Forbidden gap
- ThRh3: 0 eV
- SeTh: 0 eV